Measured properties

By experiment, one obtains for NdMo6S8 (Chevrel phase) a superconducting temperature of 3.6 K.

By experiment, one obtains for LaPtSi (tI12) a superconducting temperature of 3.48 K.

Measurements on YTe (Fm-3m, NaCl type) yield a superconducting temperature of 2.05 K.

By experiment, one obtains for YSrCa2Cu4O8 a superconducting temperature of 101 K.